Values from experiment

By experiment, one obtains for Re (P63/mmc, hcp, 0 K) a cohesive energy of 8.11 eV per atom.
By experiment, one obtains for C (graphite) a cohesive energy of 7.36 eV per atom.
Measurements on Ti2O3 (heat of atomization of crystalline solid) yield a cohesive energy of 6.7 eV per atom.
By experiment, one obtains for HfC (Fm-3m, NaCl-type) a cohesive energy of 7.985 eV per atom.